Measured properties

As measured, GaN (n-type, NH3 vapor cleaned, with Pt) is found to have a Schottky barrier for electrons of 1.2 eV. CdTe (n-type, chemically etched (Br in methanol) surface, approximate, with Cu) was studied experimentally, and its Schottky barrier for electrons equals 0.7 eV. As measured, CdS (vacuum cleaved, with Au, 300 K) is found to have a Schottky barrier for electrons of 0.8 eV. In2O3 (melt-grown, cleaved in ultrahigh vacuum, with Ag) was studied experimentally, and its Schottky barrier for electrons equals 0.22 eV. Si (n-type, highest reported value, with Ti, 300 K) was studied experimentally, and its Schottky barrier for electrons equals 0.6 eV. As measured, GaAs (n-type, Ti/Pt/Au stack, typical value, with Ti) is found to have a Schottky barrier for electrons of 0.74 eV. As measured, Si ((100) face, n-type Si, polycrystalline metal, with Re) is found to have a Schottky barrier for electrons of 0.77 eV. In5ZnO8.5 (amorphous, film, sputtered, In:Zn 5:1, nominal oxygen content, N2O plasma treated and O2 annealed, non-ideal diode, with Pt) was studied experimentally, and its Schottky barrier for electrons equals 0.45 eV. SiO2 (amorphous, film, metal Fermi level to SiO2 conduction band edge, with Mg) was studied experimentally, and its Schottky barrier for electrons equals 2.45 eV. GaAs (n-type, with Ag, 300 K) was studied experimentally, and its Schottky barrier for electrons equals 0.93 eV. GaAs ((100) face, n-type, MBE-grown As-rich surface with additional adsorbed As, with Al) was studied experimentally, and its Schottky barrier for electrons equals 0.58 eV. GaAs (n-type, chemically etched, unannealed, in air, with Pd, 298 K) was studied experimentally, and its Schottky barrier for electrons equals 0.95 eV. Si ((111) face, clean cleaved surface, with Cu) was studied experimentally, and its Schottky barrier for electrons equals 0.62 eV. As measured, CdTe (film, n-type, (100) epitaxial layer, ideality factor 1.0-1.1, with Au) is found to have a Schottky barrier for electrons of 0.74 eV. As measured, Si (n-type, 4e14 cm-3 doping, with PtSi) is found to have a Schottky barrier for electrons of 0.85 eV. As measured, GaAs ((100) face, n-type, 1-2e17 cm-3, same before and after annealing at 350-500 C, with Pt) is found to have a Schottky barrier for electrons of 0.9 eV. Ga2O3 ((010) face, β, inhomogeneous barrier, with Au, 300 K) was studied experimentally, and its Schottky barrier for electrons equals 1.71 eV. GaSb (vacuum cleaved, with Au, 300 K) was studied experimentally, and its Schottky barrier for electrons equals 0.61 eV. GaAs ((110) face, with Cs) was studied experimentally, and its Schottky barrier for electrons equals 0.7 eV. GaAs (n-type, Ti/Pt/Au contact, control diode without delta-doped spikes, with Ti) was studied experimentally, and its Schottky barrier for electrons equals 0.73 eV. As measured, ZnO ((0001) face, hydrogen peroxide treated, ideality factor 1.15, with Pt) is found to have a Schottky barrier for electrons of 0.89 eV. As measured, Si ((100) face, n-type Si, polycrystalline silicide, with ZrSi2) is found to have a Schottky barrier for electrons of 0.55 eV. SrTiO3 ((001) face, n-type, 0.5 wt% Nb-doped, with SrRuO3, 298 K) was studied experimentally, and its Schottky barrier for electrons equals 1.31 eV. Si ((111) face, epitaxial Pb, Si(111)(√3x√3)R30°-Pb interface structure, with Pb) was studied experimentally, and its Schottky barrier for electrons equals 0.93 eV.